Experimental results

[experimental] ZnO (P63mc, wurtzite, Voigt average from measured single-crystal stiffnesses): bulk modulus = 144 GPa
[experimental] KReO4: bulk modulus = 18 GPa
[experimental] V2GeC: bulk modulus = 165 GPa
[experimental] Ca (isothermal): bulk modulus = 17.4 GPa
[experimental] MgO (isothermal, 1000 K): bulk modulus = 141.4 GPa
[experimental] Pb: bulk modulus = 43.9 GPa
[experimental] Ge (experimental reference value): bulk modulus = 77 GPa
[experimental] NaI (Fm-3m, rocksalt, 293 K): bulk modulus = 15.1 GPa